When Ta6N2.57 (P-31m, hexagonal) is measured, the unit cell is a = 5.285 Å, c = 4.919 Å.

Researchers measured AuPb2 (tI12) and found that its unit cell is a = 7.32 Å.

Researchers measured WC0.43 (P-31m, ε-W2C, trigonal, composition from chemical analysis) and found that its unit cell is a = 5.183 Å, c = 4.724 Å.

When PdCuBiS3 (malyshevite, orthorhombic, Pnam setting) is measured, the unit cell is a = 7.541 Å, b = 6.482 Å, c = 11.522 Å.

Researchers measured CuDy3SiS7 (hexagonal) and found that its unit cell is c = 5.658 Å.

When Bi2O3 (Fm-3m, δ, high-temperature phase) is measured, the unit cell is a = 5.525 Å.

When Sm3S4 (I-43d, Th3P4 type) is measured, the unit cell is a = 8.563 Å.

When HoB2 (AlB2 type) is measured, the unit cell is a = 3.281 Å, c = 3.813 Å.

When Mn3GaN0.82 (perovskite, 293 K) is measured, the unit cell is a = 3.897 Å.

When Ca5C60 (Pa-3, sc) is measured, the unit cell is a = 14.01 Å.

When Al2O3 (theta) is measured, the unit cell is a = 11.24 Å, c = 11.74 Å.

When KV3O8 is measured, the unit cell is a = 4.977 Å, b = 8.381 Å, c = 7.64 Å.

Researchers measured NpAl2 (Fd-3m, MgCu2 type) and found that its unit cell is a = 7.769 Å.

When ZnFe2(SO4)4(H2O)14 (lishizhenite, triclinic cell) is measured, the unit cell is a = 6.477 Å, b = 15.298 Å, c = 6.309 Å.

When AgK2Bi(NO2)6 (Fm-3, K3Co(NO2)6 type) is measured, the unit cell is a = 10.95 Å.

Researchers measured ZnS (P63mc, wurtzite, metastable phase, stable above 1020 C) and found that its unit cell is a = 3.814 Å, c = 6.258 Å.